formula	core-level binding energy (lab-measured) [eV]
Au (4s, for Au)	760
Ba0.9La0.1Mn0.7Cu0.3O3 (Cu 2p3/2, deconvoluted Cu(II) weak-interaction component, nominal composition, for Cu)	935.1
Ge (3d, unresolved doublet, for Ge)	29
Mo (2p3/2, for Mo)	2521.1
Cu2O (film, O 1s, referenced to C 1s at 284.6 eV, for O, 298 K)	530.35
Rh (4p3/2, for Rh)	47.3
CdO (3d5/2, C 1s set at 284.9 eV, for Cd)	404.2
ZrO2 (3d5/2, C 1s set at 284.9 eV, for Zr)	182.2
SnCl2(H2O)2 (Sn 3d5/2, referenced to Au 4f5/2 at 87.0 eV, for Sn)	486.8
Sn (4d3/2, relative to Fermi level, for Sn)	24.8
Cr (3s, for Cr)	74
CuAl0.997Eu0.003O2 (delafossite, Cu 2p3/2, C 1s at 284.6 eV, electrospun fibres, for Cu)	933.4
GaAs (3d, cleaved surface, for Ga)	19.4
Pd0.7Ag0.3 (3d3/2, for Ag)	373.1
Fe2O3 (powder, γ, 1s, C 1s at 284.9 eV, sulfate-contaminated commercial pigment, for O)	530.2
FeOOH (goethite, O 1s, higher of two components, for O)	531.8
Zr2Ni (3d5/2, relative to Fermi level, for Zr)	179
V (3p, for V)	37.1
Mn2O3 (O 1s, lattice oxygen, for O)	529.8
TeO2 (3d, for Te)	587.2
Eu (4d, for Eu)	134
Si32.1C12.8N55.1 (film, 1s, component tentatively assigned to C=N, mixed crystalline and amorphous film, for C)	285.8
TiO2 (film, anatase, 2p3/2, Cu-doped sol-gel film on glass fibre, for Ti)	457.8
Au (film, 4f, value used as calibration reference, for Au)	84
C (graphite, C 1s, for C)	284.5
LiCoO2 (layered, 2p3/2, Co3+, for Co)	779.6
Ni (2s, relative to Fermi level, for Ni)	1008.6
Os (4d5/2, for Os)	278.5
Ni (3p, for Ni)	68
Dy (4s, for Dy)	416
Fe2O3 (R-3c, film, hematite, 2p3/2, for Fe)	710.9
AgI (3d5/2, for Ag)	368